Reported measurements

CaSO4 (at 589 nm, anhydrite, gamma minus alpha) by measurement -> birefringence 0.044